YbFeCoO4 (R-3m, (1,1)-type) | measured | unit cell a = 3.43 Å
MnO2 (P42/mnm, β, rutile type) | measured | unit cell a = 4.395 Å, c = 2.86 Å
Ho (P63/mmc, hcp, 297 K) | measured | unit cell a = 3.578 Å, c = 5.618 Å
Sm4Co3B3 (I4/mmm, 298 K) | measured | unit cell a = 7.04 Å, c = 17.55 Å
TiH2 (Fm-3m, CaF2 type) | measured | unit cell a = 4.448 Å
CuSn (P63/mmc, NiAs type) | measured | unit cell a = 4.19 Å, c = 5.086 Å
KMnF3 (Pm-3m, cubic) | measured | unit cell a = 4.19 Å
Re (P63/mmc, hcp) | measured | unit cell a = 2.752 Å, c = 4.448 Å
HgBa2Ca4Cu5O12 (P4/mmm, O12+delta) | measured | unit cell a = 3.851 Å, c = 22.136 Å
AmI2 (monoclinic EuI2 type) | measured | unit cell a = 7.677 Å, c = 7.925 Å
ZrHg3 (Pm-3m, L1_2) | measured | unit cell a = 4.368 Å
Al2O3 (χ, hexagonal) | measured | unit cell a = 5.57 Å, c = 8.64 Å
InZr3 (Pm-3m, L1_2) | measured | unit cell a = 4.46 Å
Ti4AlN3 (hexagonal) | measured | unit cell c = 23.372 Å
ErCu4Al8 (I4/mmm, CeMn4Al8 type) | measured | unit cell a = 8.691 Å, c = 5.119 Å
PbSiO3 (monoclinic) | measured | unit cell a = 12.27 Å, b = 7.03 Å, c = 11.28 Å